Experimental results

Cs (solid at melting point, 301.6 K) was studied experimentally, and its resistivity equals 21.7 μΩ cm.
Cu (annealed, 293 K) was studied experimentally, and its resistivity equals 1.72 μΩ cm.
As measured, La3Cu4P4O2 (polycrystal, 300 K) is found to have a resistivity of 250 μΩ cm.
As measured, Zr (P63/mmc, hcp α, 293 K) is found to have a resistivity of 44.1 μΩ cm.
Hf (hcp, 293 K) was studied experimentally, and its resistivity equals 30 μΩ cm.
As measured, Cu0.706Zn0.294 (30 wt% Zn, 293 K) is found to have a resistivity of 6.3 μΩ cm.
As measured, Cd (hcp) is found to have a resistivity of 7.3 μΩ cm.
Cu (electrical conductivity) was studied experimentally, and its resistivity equals 1.79 μΩ cm.
W0.99Al0.01 (film, sputtered 500 A thick film, annealed at 800 C, thin-film effect) was studied experimentally, and its resistivity equals 60 μΩ cm.
As measured, Cd (electrical conductivity, 423 K) is found to have a resistivity of 10.7 μΩ cm.
Cu0.990P0.010 (293 K) was studied experimentally, and its resistivity equals 8.4 μΩ cm.
As measured, TaC (cubic face-centered) is found to have a resistivity of 24 μΩ cm.
Ho (293 K) was studied experimentally, and its resistivity equals 82 μΩ cm.
ZrAl3 (293 K) was studied experimentally, and its resistivity equals 17 μΩ cm.
As measured, CoSi2 (approximate value, along [111], 300 K) is found to have a resistivity of 18 μΩ cm.
Mg (hexagonal, in the basal plane, 273 K) was studied experimentally, and its resistivity equals 4.22 μΩ cm.
Mo (1273 K) was studied experimentally, and its resistivity equals 31 μΩ cm.
As measured, Zn (chemically pure, 273 K) is found to have a resistivity of 5.376 μΩ cm.
As measured, Mg (at standard temperature, along a) is found to have a resistivity of 4.53 μΩ cm.
As measured, Mg (hexagonal, electrical conductivity, along c, 273 K) is found to have a resistivity of 3.5 μΩ cm.
Ag (listed as dc conductivity, 298 K) was studied experimentally, and its resistivity equals 1.62 μΩ cm.
As measured, ZrC (Fm-3m, cubic, NaCl-type) is found to have a resistivity of 43 μΩ cm.
As measured, Pt0.826Rh0.174 (nominal 90 wt% Pt, 10 wt% Rh, 293 K) is found to have a resistivity of 19.3 μΩ cm.
Cr23C6 (zero porosity, 293 K) was studied experimentally, and its resistivity equals 127 μΩ cm.
Cd0.978Li0.022 (printed value is electrical conductivity, 323 K) was studied experimentally, and its resistivity equals 8.929 μΩ cm.
As measured, Ho (at normal temperature, along c) is found to have a resistivity of 59.9 μΩ cm.
Pt0.697Ir0.303 was studied experimentally, and its resistivity equals 31.6 μΩ cm.
As measured, Ir is found to have a resistivity of 5.311 μΩ cm.
Fe (polycrystal, commercial ingot, 99.95 wt% Fe) was studied experimentally, and its resistivity equals 10 μΩ cm.
As measured, Ga (293 K) is found to have a resistivity of 13 μΩ cm.
Mo2B5 (hexagonal) was studied experimentally, and its resistivity equals 18 μΩ cm.
As measured, Au (fcc, 273 K) is found to have a resistivity of 2.19 μΩ cm.